{"formula": "Pd0.5Ag0.5 (foil not annealed, for D)", "source": "measured", "diffusion prefactor D0 [cm²/s]": 0.0013}
{"formula": "Au (self-diffusion, 198Au tracer, for Au, 994 to 1239 K)", "source": "measured", "diffusion prefactor D0 [cm²/s]": 0.0204}
{"formula": "Ti (polycrystal, β, lower-energy term of two, for Co, 1173 to 1873 K)", "source": "measured", "diffusion prefactor D0 [cm²/s]": 0.012}
{"formula": "Al0.9827Zn0.0173 (polycrystal, for Zn, 613 to 893 K)", "source": "measured", "diffusion prefactor D0 [cm²/s]": 0.18}
{"formula": "Sn (for Hg, along c, 447 to 499 K)", "source": "measured", "diffusion prefactor D0 [cm²/s]": 7.5}
{"formula": "ZnSe (maximum Se2 pressure, for Se, 1273 to 1423 K)", "source": "measured", "diffusion prefactor D0 [cm²/s]": 0.23}
{"formula": "Cu (Fm-3m, fcc, for H)", "source": "measured", "diffusion prefactor D0 [cm²/s]": 0.0113}
{"formula": "Zn (for Cd, along c, 498 to 689 K)", "source": "measured", "diffusion prefactor D0 [cm²/s]": 0.11}
{"formula": "Th (polycrystal, alpha, for Th, 993 to 1153 K)", "source": "measured", "diffusion prefactor D0 [cm²/s]": 395}
{"formula": "Fe0.9345Si0.0655 (polycrystal, for Fe, 1073 to 1373 K)", "source": "measured", "diffusion prefactor D0 [cm²/s]": 5.2}
{"formula": "Si (interstitial Cr, for Cr, 300 to 673 K)", "source": "measured", "diffusion prefactor D0 [cm²/s]": 0.00068}
{"formula": "SiO2 (amorphous, film, arsenosilicate source, for As)", "source": "measured", "diffusion prefactor D0 [cm²/s]": 250}
{"formula": "ZnSe (Zn- and Se-saturated, for Zn, 1033 to 1423 K)", "source": "measured", "diffusion prefactor D0 [cm²/s]": 9.8}
{"formula": "Cu0.883Al0.117 (polycrystal, for Cu, 1073 to 1313 K)", "source": "measured", "diffusion prefactor D0 [cm²/s]": 0.61}
{"formula": "BaTiO3 (for Ba)", "source": "measured", "diffusion prefactor D0 [cm²/s]": 0.8}
{"formula": "Pu (polycrystal, δ, for Pu, 623 to 713 K)", "source": "measured", "diffusion prefactor D0 [cm²/s]": 0.0045}
{"formula": "Ni (polycrystal, for Ni)", "source": "measured", "diffusion prefactor D0 [cm²/s]": 0.4}
{"formula": "Fe (for Sn, 1073 to 1183 K)", "source": "measured", "diffusion prefactor D0 [cm²/s]": 2.4}
{"formula": "Zr (Im-3m, polycrystal, β, second of two Arrhenius terms, for Ce, 1153 to 1873 K)", "source": "measured", "diffusion prefactor D0 [cm²/s]": 42.17}
{"formula": "Zr (Im-3m, polycrystal, β, for Sn)", "source": "measured", "diffusion prefactor D0 [cm²/s]": 0.005}
{"formula": "Zn (P63/mmc, hcp, for Zn)", "source": "measured", "diffusion prefactor D0 [cm²/s]": 0.2}
{"formula": "Si (for Al)", "source": "measured", "diffusion prefactor D0 [cm²/s]": 10}
{"formula": "Be0.33Cu0.67 (β, intrinsic diffusion in a concentration gradient, for Cu)", "source": "measured", "diffusion prefactor D0 [cm²/s]": 0.045}
{"formula": "Fe (α, bcc, for Fe)", "source": "measured", "diffusion prefactor D0 [cm²/s]": 2}